Ni ((100) face, initial heat, low coverage, for H2) | measured | heat of adsorption 23 kcal/mol
Cr (metal-hydrogen bond energy, relative to free H atoms, for H) | measured | heat of adsorption 74.1 kcal/mol
Pt ((111) face, low coverage, per adsorbed atom, for N) | measured | heat of adsorption 116 kcal/mol
W (desorption energy, for Rb) | measured | heat of adsorption 60 kcal/mol
Pt (film, initial heat, low coverage, evaporated film, for CO) | measured | heat of adsorption 48 kcal/mol
Ti (initial heat, per mole H2, for H2) | measured | heat of adsorption 28 kcal/mol
Cr2O3 (initial heat, oxidized surface, for CO, 298 K) | measured | heat of adsorption 29 kcal/mol
Re ((0001) face, metal-N bond energy, per N atom relative to free N atoms, for N) | measured | heat of adsorption 144 kcal/mol
W (dilute layer, chemisorption, for CO2) | measured | heat of adsorption 122 kcal/mol
ThO2 (chemisorption, for C2H5OH, 325 to 373 K) | measured | heat of adsorption 14 kcal/mol
Ag ((111) face, bond energy relative to gaseous O atom, for O) | measured | heat of adsorption 77 kcal/mol
C (powder, graphite, graphitized carbon black, zero coverage, for n-C6H14) | measured | heat of adsorption 11.4 kcal/mol